Q: What bond length has been measured for Hg (solid, for Hg-Hg, 227 K)?
A: 3 Å.

Task: give the experimental result for U3O8 (U3O8 type, shorter of two listed distances, for U-O).
Answer: bond length 2.1 Å

Task: give the experimental result for SnP3 (R-3m, SnP3 type, for Sn-P).
Answer: bond length 2.7 Å

Q: What bond length has been measured for MgSe (Fm-3m, rock-salt, for Mg-Se)?
A: 2.7 Å.

Task: give the experimental result for KReO4 (scheelite, for Re-O).
Answer: bond length 1.7 Å

Q: What bond length has been measured for CoFe2O4 (Fd-3m, spinel, octahedral B site, mixed cation occupancy, for (Co,Fe)-O)?
A: 2 Å.

Task: give the experimental result for CsIBr2 (shorter bond of asymmetric IBr2- ion, for I-Br).
Answer: bond length 2.6 Å

Q: What bond length has been measured for Mg2SiO4 (gamma, mean of six cation-oxygen distances in octahedral site, for Mg-O)?
A: 2.1 Å.

Task: give the experimental result for BeO (tetrahedrally coordinated structure, for Be-O).
Answer: bond length 1.6 Å

Q: What bond length has been measured for HfO2 (monoclinic, bond Ic of HfO7 polyhedron, for Hf-O)?
A: 2.1 Å.

Q: What bond length has been measured for P4Se3 (Pnma, mean within P4Se3 molecule, for P-P)?
A: 2.2 Å.

Task: give the experimental result for CaZrO3 (perovskite, for Ca-Zr).
Answer: bond length 3.5 Å

Task: give the experimental result for AmSi1.88 (I41/amd, powder, alpha-ThSi2 type, shortest of two distances, for Si-Si).
Answer: bond length 2.3 Å

Q: What bond length has been measured for Ba (bcc, for Ba-Ba)?
A: 4.3 Å.

Q: What bond length has been measured for PuOCl (P4/nmm, PbFCl type, four M-O bonds, for Pu-O)?
A: 2.4 Å.

Q: What bond length has been measured for Fe0.76Yb2.16S4 (Fd-3m, spinel, quenched sample, for Fe-S)?
A: 2.4 Å.